Experiment gives KBr (cubic, from single-crystal elastic constants, 295 K) a bulk modulus of 15.5 GPa.
Experiments find that H2O (Pn-3m, ice VII, zero-pressure value extrapolated from high-pressure equation-of-state fit) has a bulk modulus of 23.7 GPa.
Experiment gives CaCO3 (R-3c, calcite) a bulk modulus of 73 GPa.
Experiments find that ZnS (cubic) has a bulk modulus of 77.1 GPa.
Experiments find that V2GeC (MAX phase) has a bulk modulus of 165 GPa.
Experiment gives Rh a bulk modulus of 274.68 GPa.
Experiment gives AlSb (F-43m, sphalerite, from elastic constants, 300 K) a bulk modulus of 59.3 GPa.
Experiment gives NaCl (300 K) a bulk modulus of 24 GPa.
Experiment gives TaC0.99 (polycrystal, 298 K) a bulk modulus of 329 GPa.
Experiments find that Mg2SiO4 (β (modified spinel), with K' = 4) has a bulk modulus of 166 GPa.
Experiments find that ZrC (polycrystal, cubic, 293 K) has a bulk modulus of 223 GPa.
Experiments find that NaCl (isothermal, 298 K) has a bulk modulus of 23.6 GPa.
Experiments find that CaGeO3 (garnet) has a bulk modulus of 124 GPa.
Experiment gives RbI (Pm-3m, B2, high-pressure phase, equation-of-state fit extrapolated to zero pressure) a bulk modulus of 16 GPa.
Experiment gives GeS2 (amorphous) a bulk modulus of 13.5 GPa.
Experiment gives SnO2 (polycrystal, adiabatic, 293 K) a bulk modulus of 203 GPa.
Experiments find that Ir (fcc) has a bulk modulus of 360 GPa.
Experiment gives Nb (from single-crystal elastic constants, 543 K) a bulk modulus of 157.1 GPa.
Experiment gives MgO a bulk modulus of 160 GPa.
Experiment gives Al2O3 (R-3c, corundum) a bulk modulus of 257 GPa.
Experiment gives SrTe a bulk modulus of 40 GPa.
Experiments find that CuCl (F-43m, zincblende) has a bulk modulus of 40 GPa.
Experiment gives Mg2SiO4 (olivine, isothermal) a bulk modulus of 128 GPa.
Experiment gives Ca5Ga2Sb6 a bulk modulus of 40.9 GPa.
Experiment gives La (hexagonal) a bulk modulus of 28 GPa.
Experiment gives Fe2SiO4 (Fd-3m, spinel, isothermal, K' fixed at 4) a bulk modulus of 196 GPa.
Experiment gives HgBa2Ca2Cu3O8 (Hg-1223, optimally doped) a bulk modulus of 92.6 GPa.
Experiment gives Zr2InC (MAX 211) a bulk modulus of 127 GPa.
Experiment gives Gd3Ga5O12 (garnet, Hill average of single-crystal constants, adiabatic, 293 K) a bulk modulus of 173.02 GPa.
Experiment gives Al2O3 (ceramic, 99.9 wt% pure, 298 K) a bulk modulus of 228 GPa.
Experiments find that Ca3Al2Si3O12 (Ia-3d, garnet, adiabatic, 298 K) has a bulk modulus of 169 GPa.
Experiment gives CaCO3 (R-3c, calcite) a bulk modulus of 70.8 GPa.